[experimental] K0.8Na0.2Ba2Nb5O15 (along c, 298 K): static permittivity = 55
[experimental] MgO (periclase, at 1 MHz): static permittivity = 9.65
[experimental] SiC (P63mc, 4H, at 100 kHz-1 MHz, along c, 298 K): static permittivity = 10.32
[experimental] Al2O3 (ceramic): static permittivity = 9.8
[experimental] Bi2TeO6 (ceramic, microwave frequency, sintered in oxygen): static permittivity = 56
[experimental] AlN (at 1 GHz): static permittivity = 8.9
[experimental] SrLaGaO4 (tetragonal, microwave frequencies): static permittivity = 22
[experimental] NaClO3 (constant stress, at 1 kHz, along a, 301 K): static permittivity = 5.76
[experimental] Pb0.93La0.07Zr0.65Ti0.35O3 (ceramic): static permittivity = 1850
[experimental] Ba0.75Sr0.25TiO3 (film, 50 nm thick film, Pt electrodes): static permittivity = 320
[experimental] HfSe2 (P-3m1, CdI2 type, from oscillator fit to reflectance, in the basal plane, 298 K): static permittivity = 38.2
[experimental] TiO2 (P42/mnm, ceramic, rutile, approximate, microwave, about 4 GHz): static permittivity = 100
[experimental] Ca3(VO4)2 (trigonal, at 10 MHz, along c, 293 K): static permittivity = 10.67
[experimental] TiO2 (ceramic, at microwave frequency): static permittivity = 104
[experimental] Sr2Bi4Ti5O18 (ceramic, five-layer Aurivillius, co-precipitation, 298 K): static permittivity = 102
[experimental] KTa0.988Nb0.012O3 (0.3 K): static permittivity = 9900